Experimental results

| compound | bulk modulus [GPa], measured |
|---|---|
| Pu0.967Ga0.033 (Fm-3m, δ (fcc), δ-Pu stabilised with 1 wt% Ga, 300 K) | 29.91 |
| CaF2 (Fm-3m, fluorite, isothermal, from single-crystal elastic constants, 298 K) | 81.77 |
| ZnF2 | 105 |
| FeH (298 K) | 121 |
| (Mg1.66Fe0.24Ca0.02Al0.08)(Si1.94Al0.06)O6 (Pbca, orthopyroxene) | 115 |
| Fe (polycrystal, soft iron, 293 K) | 172 |
| Ge (Fd-3m, diamond) | 74.7 |
| CaO (isothermal, from adiabatic modulus, 300 K) | 110.6 |
| Fe2SiO4 (Pnma, fayalite, adiabatic, Hashin-Shtrikman average from measured single-crystal stiffnesses, 298 K) | 134 |
| CsI (polycrystal, cubic, polycrystalline average calculated from single-crystal elastic data, 293 K) | 13 |
| C (graphite) | 34.8 |
| MgSiO3 (garnet, 300 K) | 161 |
| ZnS (F-43m, zincblende) | 77.1 |
| Al (Fm-3m, fcc, derived from single-crystal elastic constants, 298 K) | 75.9 |
| LiF (Fm-3m, rocksalt, isothermal, from compiled elastic constants, 298 K) | 66.4 |
| Ni2SiO4 (Fd-3m, γ (spinel), isothermal, 298 K) | 214 |
| Al2O3 (crystalline, 298 K) | 254.4 |
| RbH (8-coordinate, high-pressure phase) | 18.4 |
| Rh (measurement temperature between 1 and 300 K) | 270.4 |
| Ar (solid, 77 K) | 1.27 |
| Mg2SiO4 (isothermal, isotropic average, 300 K) | 127.3 |
| Al (isothermal, 513 K) | 68.3 |
| B4C (ceramic, sample density 2514 kg/m3, 298 K) | 240 |
| Ca2.72Na1.28Al5.04Si6.96O24(CO3)0.68Cl0.32 (scapolite, isothermal, linear P-V fit) | 86 |
| Al2SiO5 (andalusite, adiabatic, 298 K) | 162 |
| Ti (P63/mmc, α (hcp)) | 114 |
| Fe (polycrystal, tube 1, 291 K) | 154.75 |
| NbO2 (tetragonal, adiabatic, Hill average from single-crystal constants, 298 K) | 235.8 |
| Ce | 22 |
| AgCl (Fm-3m, rock salt, isothermal, from single-crystal elastic constants, 295 K) | 40.46 |
| AgCl (cerargyrite, isothermal) | 41.5 |
| Na8Cl2Al6Si6O24 (sodalite) | 52 |